Experimental results

In the laboratory, GaSb (cubic, 300 K) shows an electron mobility of 3000 cm²/(V s).
According to lab measurements, InN (film, 4e+17 carriers per cm³, In-polar MBE epilayer, lowest dislocation density, (102) FWHM 950 arcsec, Hall) has an electron mobility of 2150 cm²/(V s).
In the laboratory, InSb (approximate, 300 K) shows an electron mobility of 78000 cm²/(V s).
In the laboratory, CdIn2Se4 (P-42m, pseudocubic, rough value, 298 K) shows an electron mobility of 22 cm²/(V s).
According to lab measurements, In2Te3 (F-43m, high-temperature form, sphalerite, 298 K) has an electron mobility of 50 cm²/(V s).
In the laboratory, AgI shows an electron mobility of 30 cm²/(V s).
In the laboratory, Al0.48In0.52As (film, 2e+19 carriers per cm³, Sn- or Si-doped n-type, MBE-grown on InP, Hall, 298 K) shows an electron mobility of 300 cm²/(V s).
According to lab measurements, GaAs (zincblende, drift, 300 K) has an electron mobility of 8800 cm²/(V s).
In the laboratory, C (film, diamond, homoepitaxial CVD, n-type, 6e18 cm-3 phosphorus donors, Hall, 298 K) shows an electron mobility of 70 cm²/(V s).
According to lab measurements, Bi2S3 (298 K) has an electron mobility of 200 cm²/(V s).
According to lab measurements, AlSb (lightly doped, 300 K) has an electron mobility of 200 cm²/(V s).
According to lab measurements, InAs (relatively pure samples, Hall, 300 K) has an electron mobility of 30000 cm²/(V s).